According to lab measurements, Pt (most intense loss band, displaced and broadened by interband transitions) has a bulk plasmon energy of 23 eV.
According to lab measurements, InSb (crystalline) has a bulk plasmon energy of 12.8 eV.
In the laboratory, Te (amorphous) shows a bulk plasmon energy of 16.3 eV.
In the laboratory, GaAs (amorphous) shows a bulk plasmon energy of 15.5 eV.
According to lab measurements, Ga has a bulk plasmon energy of 14 eV.
In the laboratory, GaAs shows a bulk plasmon energy of 16.2 eV.
According to lab measurements, C (graphite, pi + sigma electron plasmon, q perpendicular to c, in the basal plane) has a bulk plasmon energy of 26.8 eV.
According to lab measurements, C (graphite, approximate, pi+sigma electron plasmon) has a bulk plasmon energy of 25 eV.
In the laboratory, Cu shows a bulk plasmon energy of 17.8 eV.
In the laboratory, Rb shows a bulk plasmon energy of 3.4 eV.
According to lab measurements, K (energy where real permittivity is zero) has a bulk plasmon energy of 3.8 eV.
In the laboratory, Be (film, discrete energy loss in transmission through foil) shows a bulk plasmon energy of 19 eV.
According to lab measurements, RbCl (Fm-3m, NaCl structure) has a bulk plasmon energy of 13.1 eV.
In the laboratory, Na (energy where real permittivity is zero) shows a bulk plasmon energy of 5.4 eV.
According to lab measurements, VH0.5 has a bulk plasmon energy of 22 eV.
According to lab measurements, Si3N4 (amorphous, film) has a bulk plasmon energy of 24 eV.
According to lab measurements, B4C has a bulk plasmon energy of 24 eV.
According to lab measurements, SrF2 (film, plasmon of metal-ion outer p electrons, not the valence plasmon) has a bulk plasmon energy of 30.6 eV.
In the laboratory, W (middle of three volume plasmons) shows a bulk plasmon energy of 15.2 eV.
In the laboratory, Ti0.92Mo0.08 (Im-3m, β (bcc)) shows a bulk plasmon energy of 17.8 eV.
According to lab measurements, K (film, from p-polarized light transmission minimum, not energy loss, 77 K) has a bulk plasmon energy of 3.78 eV.
According to lab measurements, C (P63/mmc, graphite) has a bulk plasmon energy of 27 eV.
In the laboratory, TiS2 (pi plasmon only, q parallel to c, along c) shows a bulk plasmon energy of 6.2 eV.
According to lab measurements, Na (approximate, spacing of loss peaks) has a bulk plasmon energy of 6 eV.
According to lab measurements, NaCl has a bulk plasmon energy of 16 eV.
In the laboratory, C60 (fullerene, collective mode of all C valence electrons) shows a bulk plasmon energy of 28 eV.
In the laboratory, SN (polymeric (SN)x, all valence electrons, broad peak, along b) shows a bulk plasmon energy of 23 eV.
In the laboratory, Se (crystalline) shows a bulk plasmon energy of 18.9 eV.
According to lab measurements, C (amorphous) has a bulk plasmon energy of 24 eV.
In the laboratory, Si (approximate value, substrate in thin stack) shows a bulk plasmon energy of 17 eV.
In the laboratory, InSb shows a bulk plasmon energy of 13.3 eV.
According to lab measurements, Al (at zero wave vector) has a bulk plasmon energy of 15 eV.